Reported measurements

- Ag (dilute impurity diffusion, for Sn): diffusion prefactor D0 (lab-measured) 0.25 cm²/s
- Ti (hcp, for C): diffusion prefactor D0 (lab-measured) 5.1 cm²/s
- Ag (for V, 1012 to 1218 K): diffusion prefactor D0 (lab-measured) 2.7 cm²/s
- Mg (for Ar, 603 to 813 K): diffusion prefactor D0 (lab-measured) 10000 cm²/s